Measurements on Tl2Ba2Ca4Cu5O14 (I4/mmm) yield a unit cell of a = 3.85 Å, c = 48.2 Å.

By experiment, one obtains for AlCr2 (tI6) a unit cell of a = 3.01 Å.

By experiment, one obtains for RbBF4 (orthorhombic) a unit cell of a = 7.296 Å, b = 9.108 Å, c = 5.636 Å.

Measurements on B (hexagonal cell, 12 atoms) yield a unit cell of a = 4.91 Å, c = 12.57 Å.

By experiment, one obtains for Ba(VOPO4)2(H2O)4 (P4/nmm, bariosincosite) a unit cell of a = 9.031 Å, c = 12.755 Å.

Measurements on La1.85Sr0.15Cu0.9Ni0.1O4 (powder, tetragonal) yield a unit cell of a = 3.781 Å, c = 13.167 Å.

By experiment, one obtains for LiGeAlO4 (spinel) a unit cell of a = 8 Å.

Measurements on Hg3S2SiF6 (α, orthorhombic) yield a unit cell of a = 12.219 Å, b = 14.902 Å, c = 22.334 Å.

Measurements on Na6P6O18(H2O)6 (Ccmb setting) yield a unit cell of a = 11.58 Å, b = 18.54 Å, c = 10.48 Å.

Measurements on SmOF (R-3m, rhombohedral, hexagonal axes) yield a unit cell of a = 3.907 Å, c = 19.45 Å.

Measurements on V7S8 (P3221, eliopoulosite) yield a unit cell of a = 6.689 Å, c = 17.403 Å.

Measurements on CoI2 (P-3m1, CdI2 type) yield a unit cell of a = 3.97 Å.

Measurements on NbCr2 (Fd-3m, MgCu2 type) yield a unit cell of a = 6.971 Å.

Measurements on Na8Eu2(Si2Te6)2 yield a unit cell of c = 8.432 Å.

Measurements on In0.6Li1.2VO4 (orthorhombic) yield a unit cell of a = 5.763 Å, b = 8.742 Å, c = 6.385 Å.

Measurements on Tl2Ba2Ca2Cu3O10 (I4/mmm, tetragonal Tl-2223, 298 K) yield a unit cell of a = 3.85 Å, c = 35.88 Å.

By experiment, one obtains for NaCeF4 (β1-Na2ThF6 type) a unit cell of a = 6.15 Å, c = 3.78 Å.

By experiment, one obtains for Pb2TiWO7 (Fd-3m) a unit cell of a = 10.381 Å.

Measurements on Al2S3 (tetragonal) yield a unit cell of a = 7.028 Å, c = 29.811 Å.

Measurements on PdPS (PdPS type, 298 K) yield a unit cell of a = 13.305 Å.

Measurements on Cu0.9Ag0.5Pb0.6Bi2.5S5 (cupropavonite) yield a unit cell of a = 13.45 Å, b = 4.02 Å, c = 33.06 Å.

By experiment, one obtains for C (Fd-3m, diamond structure, normal conditions) a unit cell of a = 3.567 Å.

Measurements on Nd2O2SO4 (powder, orthorhombic) yield a unit cell of b = 4.12 Å.

By experiment, one obtains for Zn1.5MnSn0.5O4 (I41/amd, hausmannite type, tetragonal, body-centred tetragonal cell) a unit cell of a = 5.939 Å, c = 8.858 Å.